Values from experiment

[experimental] Co (for Co, 1323 to 1523 K): diffusion prefactor D0 = 0.367 cm²/s
[experimental] U (polycrystal, γ, for U, 1076 to 1342 K): diffusion prefactor D0 = 0.00233 cm²/s